Values from experiment

## CdS (F-43m, zincblende, approximate)
Lab-measured results
zone-centre LO phonon: 305 cm⁻¹

## CdS0.27Se0.73 (lower of two modes, polarization not determined)
Lab-measured results
zone-centre LO phonon: 206 cm⁻¹

## NaBr (Fm-3m, NaCl type)
Lab-measured results
zone-centre LO phonon: 209 cm⁻¹

## PbF2 (β)
Lab-measured results
zone-centre LO phonon: 337 cm⁻¹